- Sb2Se3 (Pnma, orthorhombic): hole mobility (measured) 42 cm²/(V s)
- BP (cubic, 300 K): hole mobility (measured) 500 cm²/(V s)
- PbTe (Fm-3m, rock salt, 298 K): hole mobility (measured) 900 cm²/(V s)
- CoSb3 (Im-3, 4.4e+18 carriers per cm³, skutterudite, p-type, 298 K): hole mobility (measured) 1944 cm²/(V s)
- Cu2ZnSnSe4 (film, sputtered polycrystalline film, annealed at 650 C): hole mobility (measured) 29 cm²/(V s)
- Ga6Sb5Te (2e+17 carriers per cm³, 300 K): hole mobility (measured) 9.5 cm²/(V s)
- Si (Fd-3m, diamond, low doping, about 1e15 cm-3, 298 K): hole mobility (measured) 450 cm²/(V s)
- Ru2Si3 (orthorhombic, approximate, along [001], Hall, 300 K): hole mobility (measured) 1 cm²/(V s)
- Hg0.71Cd0.29Te (film, 7.5e+15 carriers per cm³, p-type as-grown MBE layer, (111)B orientation, Hall, 30 K): hole mobility (measured) 870 cm²/(V s)
- InAs (weak doping limit, 300 K): hole mobility (measured) 460 cm²/(V s)
- C (Fd-3m, diamond, CVD-grown): hole mobility (measured) 480 cm²/(V s)
- GaAs (impurity concentration 1e14 cm-3, 300 K): hole mobility (measured) 380 cm²/(V s)